Experiment gives MgCO3 (atomisation enthalpy at 298 K, 298.15 K) a cohesive energy of 2707.7 kJ/mol.
Experiments find that Mn (sublimation enthalpy at 298.15 K, 298 K) has a cohesive energy of 285 kJ/mol.
Experiments find that Al (atomization enthalpy at 0 K, 0 K) has a cohesive energy of 327 kJ/mol.
Experiments find that Mo (enthalpy of atomisation at 298 K, not 0 K, 298 K) has a cohesive energy of 658.98 kJ/mol.
Experiment gives Ca (enthalpy of atomisation of the solid, not 0 K energy) a cohesive energy of 178 kJ/mol.
Experiments find that C (Fd-3m, diamond, approximate; sublimation enthalpy to C atoms) has a cohesive energy of 710 kJ/mol.
Experiments find that U (standard enthalpy of atomisation, 298 K) has a cohesive energy of 535.6 kJ/mol.
Experiments find that Ti (atomisation enthalpy at 25 C, 298 K) has a cohesive energy of 473 kJ/mol.